Measured properties

- Al2O3 (α, 298 K): pressure derivative of the bulk modulus (measured) 5
- Co2SiO4 (Fd-3m, γ (spinel), isothermal, two-parameter fit, 298 K): pressure derivative of the bulk modulus (measured) 3.1
- KBr (300 K): pressure derivative of the bulk modulus (measured) 5.381
- Pb (298 K): pressure derivative of the bulk modulus (measured) 5.1